Measured properties

Cd (specific gravity, water at 0 C = 1) | lab-measured | density 8.604 g/cm³
Al (standard conditions) | lab-measured | density 2.71 g/cm³
KCl (given as specific gravity) | lab-measured | density 1.98 g/cm³
Na2CrO4 | lab-measured | density 2.7 g/cm³
Ni (Fm-3m, fcc, 298 K) | lab-measured | density 8.912 g/cm³
U2N3 (body-centred cubic, theoretical (X-ray) density) | lab-measured | density 11.24 g/cm³
Tb (P63/mmc, α, hcp Mg type, calculated from lattice constants) | lab-measured | density 8.253 g/cm³
ZnGa2Se4 (tetragonal, directly measured) | lab-measured | density 5.13 g/cm³
KNO3 (specific gravity) | lab-measured | density 2.109 g/cm³
CaMgB6O11(H2O)11 (inderborite) | lab-measured | density 2.004 g/cm³
Cu3.39Fe0.61S4 (P-3m1, nukundamite, directly measured density) | lab-measured | density 4.49 g/cm³
Hg3S2ClI (radtkeite) | lab-measured | density 7.05 g/cm³